[measured] SiC (P63mc, 6H, p-type, 600 ppm Al, for C, 2126 to 2333 K): activation energy of diffusion = 6.1 eV
[measured] GaAs (doubly positive defect term (D++), p-type dopant, for Be): activation energy of diffusion = 3.9 eV
[measured] Ag (vacancy-assisted, for Ag, 1073 K): activation energy of diffusion = 1.9 eV
[measured] Si (intrinsic, for Al): activation energy of diffusion = 3.5 eV